Experimental results

| composition | core-level binding energy [eV], lab-measured |
|---|---|
| In(OH)3 (3d3/2, for In) | 452.9 |
| NiO (film, 2p3/2, passive film on Ni, fitted component, for Ni) | 854.4 |
| Cu (Cu 2p3/2, for Cu) | 932.4 |
| Au0.85Zn0.15 (polycrystal, Zn 3d band, relative to Fermi level, for Zn) | 10 |
| Al2O3 (film, 2p, 1.2 nm interlayer in HfO2 gate stack on Si, shifted by interface dipole and band bending, for Al) | 75.56 |
| TiO (2p3/2, for Ti) | 455.3 |
| Yb (4p3/2, for Yb) | 339.5 |
| Sc (3p, relative to Fermi level, for Sc) | 28.3 |
| SnF4 (Sn 3d5/2, referenced to Au 4f5/2 at 87.0 eV, for Sn) | 487.2 |
| LaCrO3 (3d5/2 main line, relative to vacuum, for La) | 841.5 |
| Au (film, 4f5/2, for Au) | 87.95 |
| PbO2 (film, 1s, lattice oxygen component, electrodeposited non-stoichiometric coating, for O) | 529.01 |
| BaZrO3 (4d5/2, C1s at 285.0 eV, for Ba) | 89 |
| GaN (film, 2p3/2; as-grown surface with C and O, C 1s at 285.6 eV, for Ga) | 1118 |
| RbMnFe(CN)6 (high-temperature phase, 2p3/2, for Fe) | 710.1 |
| Pd2Si (2p3/2, for Si) | 99.72 |
| Ca (3p, for Ca) | 25.4 |
| Si (2p3/2, for Si) | 99.6 |
| FeO (film, line not stated; fitted component of passive film on Cr-Mo steel, for Fe) | 709.4 |
| Co2SiO4 (2p3/2, for Co) | 781.3 |
| Mo (M3 edge (3p3/2), for Mo) | 394 |
| In (3p1/2, relative to Fermi level, for In) | 703 |
| Bi2MoO6 (powder, 3d5/2, for Mo) | 232.4 |
| Fe2O3 (O 1s, lattice oxygen, for O) | 529.8 |